Measured properties

Measurements on Ca2Nb2O7 (monoclinic 2, middle principal value) yield a refractive index of 2.2.
Measurements on Na2K4(SO4)3 (at 589 nm, in the basal plane) yield a refractive index of 1.5.
Measurements on CaMgAl(PO4)2(OH)(H2O)4 (at 589 nm, overite, middle principal value) yield a refractive index of 1.6.
By experiment, one obtains for C (Fd-3m, at 12000 nm, diamond) a refractive index of 2.4.